Laboratory data

compound	bond length (experimental) [Å]
BaCrO3 (P63/mmc, 6H, Cr(1)-O(2), for Cr-O)	2
Ga2O3 (β, mean, tetrahedral Ga site, for Ga-O)	1.8
K5As3O10 (average, bridging O, for As-O)	1.8
Mg28Ge10O48 (Pbam, Mg(3)-O(7), for Mg-O)	2.2
SrNH (rocksalt-based, for Sr-N)	2.7
LiF (cation-anion spacing, half the cubic cell edge, for Li-F)	2
Cd2Bi2O4I2 (for Cd-O)	2.3
FeCr2O4 (Fd-3m, chromite, tetrahedral site, for Fe-O)	2
NaB15 (shortest Na-B distance, Na site I to isolated B(5), for Na-B)	2.5
HgS (F-43m, zincblende, black precipitate, metacinnabar, for Hg-S)	2.5
BiOI (P4/nmm, PbFCl type, to four I, for Bi-I)	3.4
Bi2Sr1.67CaCu2O8 (equatorial, in CuO2 layers, for Cu-O, 300 K)	1.9